Laboratory data

CdSe by measurement -> exciton binding energy 16 meV
GaP (direct exciton at zone centre, 4.2 K) by measurement -> exciton binding energy 9.5 meV